Values from experiment

compound & method & electronic permittivity \\
\hline
Ge (table mostly at 300 K) & experiment & 15.8 \\
ZrO2 (tetragonal, average over directions) & experiment & 4.2 \\